Values from experiment

[lab-measured] HgTe (F-43m, at 640 nm, coloradoite): reflectance = 36.1 %
[lab-measured] CuAgSe (eucairite (α), mean, green light, in air, natural mineral): reflectance = 30 %
[lab-measured] NiS (at 700 nm, millerite, minimum): reflectance = 58 %
[lab-measured] LiF (at 620 nm): reflectance = 3 %
[lab-measured] Al (at 12000 nm, polished, near-normal incidence): reflectance = 97.3 %
[lab-measured] Al (film, at 10000 nm, evaporated): reflectance = 98.1 %
[lab-measured] TiO2 (I41/amd, at 546 nm, anatase, R1, higher-reflectance polarisation): reflectance = 19.5 %
[lab-measured] Fe (at 5000 nm): reflectance = 90.8 %
[lab-measured] Cu3SbS4 (I-42m, at 640 nm, famatinite, R2, polished section): reflectance = 28.1 %
[lab-measured] Cu6Fe2SnS8 (P-4m2, at 400 nm, mawsonite, R1, polished section): reflectance = 9.5 %
[lab-measured] Ag3AuSe2 (at 480 nm, fischesserite, Rmax, average of two): reflectance = 29.9 %
[lab-measured] Pb9Sb22S42 (P63, at 400 nm, zinkenite, R1, lower of anisotropic pair): reflectance = 39.1 %
[lab-measured] Ag2Te (at 580 nm, hessite, Rp, lower principal reflectance): reflectance = 37.8 %
[lab-measured] Ti (at 400 nm, 25 deg incidence, bright metal surface, 298 K): reflectance = 41 %
[lab-measured] As8S9 (P2/c, at 600 nm, alacranite, R2, higher of two polarisations): reflectance = 14.8 %
[lab-measured] Ag (film, at 10600 nm, evaporated film, 298 K): reflectance = 99 %
[lab-measured] W (at 2000 nm, polished, near-normal incidence): reflectance = 90 %
[lab-measured] CuGaS2 (at 480 nm, gallite): reflectance = 22.8 %
[lab-measured] Ni (at 400 nm, thick layer): reflectance = 53 %
[lab-measured] LiBr (at 48000 nm, reststrahlen peak maximum, 298 K): reflectance = 74 %
[lab-measured] Ti (at 580 nm): reflectance = 57.55 %
[lab-measured] Cr (at 10600 nm, listed for 9-11 um band): reflectance = 93 %
[lab-measured] Rh (film, at 2000 nm): reflectance = 92.2 %
[lab-measured] Si (7.5e+19 carriers per cm³, at 10000 nm, n-type, heavily P-doped, polished, in vacuum, 298 K): reflectance = 66.8 %